Measurements on CaSO4(H2O)0.5 (at 589 nm, bassanite, synthetic hemihydrate, along c) yield a refractive index of 1.586.
By experiment, one obtains for Na4BaB2Ti2Si10O30 (at 589 nm, leucosphenite, monoclinic) a refractive index of 1.657.
By experiment, one obtains for (NH4)2Pu(NO3)6 (at 589 nm, least principal value) a refractive index of 1.633.
Measurements on UO2CO3(H2O) (at 589 nm, blatonite, in the basal plane) yield a refractive index of 1.588.
Measurements on Fe2(OH)3PO4 (at 589 nm, kraurite, middle principal value) yield a refractive index of 1.84.
Measurements on Ti (film, at 630 nm) yield a refractive index of 2.9.
Measurements on K2Cu(SO4)2(H2O)6 (at 589 nm, cyanochroite, middle principal value) yield a refractive index of 1.4864.
Measurements on CaB2Si2O8 (at 405 nm, danburite, greatest principal value) yield a refractive index of 1.652.
Measurements on TeO2 (at 1064.2 nm, paratellurite, along c, 298 K) yield a refractive index of 2.3431.
Measurements on PbNb4O11 (at 632.8 nm, least principal value) yield a refractive index of 2.3644.
Measurements on K0.95Na0.05Ta0.58Nb0.42O3 (at 632.8 nm) yield a refractive index of 2.237.
By experiment, one obtains for Ca10(PO4)6(OH)2 (at 589 nm, hydroxyapatite, natural crystal, minor F and Cl, along c) a refractive index of 1.644.
Measurements on AlN (film, at 600 nm) yield a refractive index of 2.16.
Measurements on BaSO4 (at 589 nm, barite, middle principal value) yield a refractive index of 1.64.
By experiment, one obtains for KDy(SO4)2(H2O) (P21/c, at 591 nm, greatest principal value, 298 K) a refractive index of 1.594.
By experiment, one obtains for MgSiO3 (Pbca, at 589 nm, enstatite (orthorhombic), synthetic, middle principal value) a refractive index of 1.653.
Measurements on SbBr3 (at 589 nm, anisotropic crystal) yield a refractive index of 1.74.
Measurements on SiO2 (amorphous, at 486 nm, IR grade) yield a refractive index of 1.4633.
By experiment, one obtains for LaMgAl11O19 (P63/mmc, hexagonal, in the basal plane) a refractive index of 1.769.
By experiment, one obtains for BiVO4 (Pbcn, at 589 nm, pucherite, least principal value) a refractive index of 2.41.
Measurements on Na0.8Ca0.2Al1.2Si2.8O8 (at 589 nm, oligoclase (plagioclase, triclinic), least principal value) yield a refractive index of 1.538.
By experiment, one obtains for Cu (at 578 nm, bulk sample) a refractive index of 0.325.
Measurements on Fe2SiO4 (Pnma, at 589 nm, fayalite (olivine), middle principal value) yield a refractive index of 1.877.
By experiment, one obtains for Ca3Al2SO4(OH)2F8(H2O)2 (C2/c, at 589 nm, creedite, greatest principal value) a refractive index of 1.484.
By experiment, one obtains for FeSO4(H2O)7 (P21/c, at 589 nm, melanterite, synthetic, greatest principal value) a refractive index of 1.4856.
By experiment, one obtains for ThSiO4 (at 589 nm, huttonite, least principal value) a refractive index of 1.898.
Measurements on NaF (n_infinity, electronic long-wavelength limit) yield a refractive index of 1.32.
Measurements on LiAlSi2O6 (at 589 nm, spodumene, least principal value) yield a refractive index of 1.655.
By experiment, one obtains for K2Na2Al4Si4O16(H2O)5 (C2, at 589 nm, amicite, middle principal value) a refractive index of 1.49.
By experiment, one obtains for Pb3Cu(CrO4)(SiO3)(OH)4(H2O)2 (at 589 nm, macquartite, least principal value) a refractive index of 2.28.
By experiment, one obtains for Al2SiO5 (P-1, at 589 nm, kyanite, least principal value) a refractive index of 1.716.
By experiment, one obtains for CsI (at 550 nm, Tl-doped scintillator) a refractive index of 1.79.